Reported measurements

composition & method & size of the valence band offset [eV] \\
\hline
InN (heterojunction listed as InN/AlN; depends on growth order, with AlN) & experiment & 1.71 \\
Si (with GaAs) & experiment & 0.05 \\
Al2O3 (film, ALD Al2O3 on PLD film, type I, with (Al0.5Ga0.5)2O3, (Al0.5Ga0.5)2O3's edge is higher) & experiment & 0.33 \\
Pr2O3 (film, epitaxial on Si(001), approximate value, with Si) & experiment & 1.1 \\
Si (strained Ge on Si(001), calculated deformation potentials used, with Ge) & experiment & 0.74 \\
GaSb (with AlSb, GaSb's edge is higher) & experiment & 0.4 \\
AlN (with InN) & experiment & 1.32 \\
ZnTe (F-43m, zincblende, with CdSe, ZnTe's edge is higher) & experiment & 0.64 \\
Si (Ge grown on crystalline Si, Ge likely amorphous, with Ge) & experiment & 0.17 \\
AlN ((0001) face, InN on AlN(0001), with InN) & experiment & 1.52 \\
Bi2Te3 ((111) face, type-I interface on CdTe(111), with CdTe, Bi2Te3's edge is higher) & experiment & 0.22 \\
Ga2O3 (ALD-deposited HfSiO4 film, with HfSiO4, Ga2O3's edge is higher) & experiment & 0.02 \\